Experimental results

formula	unit cell (experimental)
Nb3Pt	a = 5.153 Å
Pr2Si2O7 (type A (tetragonal))	a = 6.766 Å, c = 24.608 Å
SnI4 (Pa-3, cubic, SnI4 type)	a = 12.268 Å
Na2MnGaF7 (P3121, trigonal weberite type, 298 K)	a = 7.401 Å, c = 18.091 Å
Yb (Im-3m, γ, bcc, above 795 C)	a = 4.44 Å
Nb31O77F (monoclinic)	a = 37.54 Å, b = 3.832 Å, c = 21.18 Å
BN (zincblende, 298 K)	a = 3.615 Å
Rh2P (Fm-3m, fluorite)	a = 5.505 Å
CuAgPbBi4Se8 (luxembourgite)	a = 13.002 Å, b = 4.154 Å, c = 15.312 Å
Tb (P63/mmc, α (hcp), 293 K)	a = 3.601 Å, c = 5.693 Å
In0.33La3GeS7 (hexagonal)	a = 10.361 Å, c = 5.837 Å
Sr2RuO4	a = 3.87 Å, c = 12.74 Å